Values from experiment

[lab-measured] BaCo2(PO4)2 (polycrystal, trigonal BaMg2(AsO4)2 type, collinear antiferromagnetic structure, k = [1/2,0,kz], coexisting with helical one): Néel temperature = 7 K
[lab-measured] GdBa2Cu3O6.9 (rare-earth ordering, oxygen-rich, oxygen deficiency about 0.1): Néel temperature = 2.25 K
[lab-measured] NdMn1.4Cr0.6Si2 (Mn sublattice ordering): Néel temperature = 200 K
[lab-measured] CoF2 (quoted for crystal lightly doped with Mn): Néel temperature = 37.7 K